Ge (mean value) was studied experimentally, and its hole mass equals 0.37 m_e.